Experimental results

composition, source, activation energy of diffusion [kcal/mol]
"ZrC (for C, 1923 to 2273 K)", measured, 79
"NbC0.97 (for C, 2500 to 3100 K)", measured, 94
"Co0.891Ni0.109 (for Ni, 1417 to 1570 K)", measured, 62.7
"NaAlSiO4 (nepheline, anhydrous, for O)", measured, 25
"Cr0.1975Fe0.8025 (polycrystal, α, ferromagnetic, for Fe, 848 to 919 K)", measured, 51.9
Pb0.26Tl0.74 (for Pb), measured, 26.82
"Cu (α, Cu-Be interdiffusion in Cu-rich solid solution, for Be, 823 to 1113 K)", measured, 41.5
"Al2O3 (R-3c, polycrystal, α, for Al)", measured, 114
"Al0.9785Zn0.0215 (polycrystal, for Zn, 613 to 893 K)", measured, 28.09
"Ag0.9584Cu0.0416 (for Ag, 1023 to 1163 K)", measured, 46.6
"Ti (polycrystal, β, second of two Arrhenius terms, for Nb, 1273 to 1873 K)", measured, 73
"Nb0.07U0.93 (interdiffusion, for Nb-U, 966 to 1298 K)", measured, 30.2
"Ti (Im-3m, β (bcc), low-temperature range of non-Arrhenius data, for Fe, 1173 to 1523 K)", measured, 31.6
"Fe (polycrystal, α, for Fe, 911 to 1041 K)", measured, 60.7
"Fe0.9981Ni0.0019 (polycrystal, γ, for Ni)", measured, 69.33
"Na (self-diffusion, for Na)", measured, 10
"Pb (for In, 433 to 473 K)", measured, 26.79
"Cr0.0331Fe0.9669 (polycrystal, α, paramagnetic, for Fe)", measured, 60.1
"Pd (Fm-3m, fcc, for Pd, 1333 to 1773 K)", measured, 63.6
"Zn (for Zn, in the basal plane, 473 to 688 K)", measured, 24.9
"Fe (Fm-3m, polycrystal, γ, for V, 1393 to 1653 K)", measured, 69.3
"Nb0.2Ti0.8 (polycrystal, for U, 1173 to 1673 K)", measured, 51.5
"ZnFe2O4 (self-diffusion, for Fe, 1023 to 1573 K)", measured, 82
ZrH2 (for H), measured, 11.4
"Zr (polycrystal, β, 96.6% pure, for C, 1373 to 1873 K)", measured, 34.2
"Th (for H, 573 to 1173 K)", measured, 9.75
"Ge (for Cu, 873 to 1023 K)", measured, 23
"Ti (β, for H, 873 to 1273 K)", measured, 6.6
"SiO2 (amorphous, for He, 573 to 1307 K)", measured, 6.61
"C (graphite, volume diffusion, for C)", measured, 170
"Ag0.983Sn0.017 (for Sn, 893 to 1073 K)", measured, 37.45
"In (trace Tl, for Tl)", measured, 15.5